Experimental results

[experimental] SiC (ceramic, 2000 g load, mixed 4H/6H, powder with 0.98 wt% O, 3.12 g/cm3): Knoop hardness = 20.66 GPa
[experimental] Si3N4: Knoop hardness = 34.3 GPa
[experimental] SiB6: Knoop hardness = 22.6 GPa
[experimental] Si: Knoop hardness = 9.5 GPa
[experimental] Al2O3 (hexagonal, maximum over indenter orientations and crystal faces): Knoop hardness = 18 GPa
[experimental] C ((100) face, diamond): Knoop hardness = 103 GPa
[experimental] SiC (1 kg load): Knoop hardness = 28 GPa
[experimental] C (Fd-3m, polycrystal, diamond): Knoop hardness = 50 GPa
[experimental] TiC: Knoop hardness = 25 GPa
[experimental] TaN (hexagonal): Knoop hardness = 10.3 GPa
[experimental] SiC (ceramic, HK0.1, sintered, coarse-grained, 0.5-0.6% porosity): Knoop hardness = 25 GPa
[experimental] VC (Fm-3m, (001) face, rocksalt, along [100], 623 K): Knoop hardness = 13.72 GPa
[experimental] SiC ((0001) face): Knoop hardness = 25 GPa
[experimental] CeB6 ((100) face, load 1960 mN, along [010]): Knoop hardness = 18.98 GPa
[experimental] C (Fd-3m, (111) face, diamond, Type II, along [1-10]): Knoop hardness = 74.5 GPa
[experimental] C (Fd-3m, (111) face, diamond, type I, load 4.9 N, along [11-2], 298 K): Knoop hardness = 61.74 GPa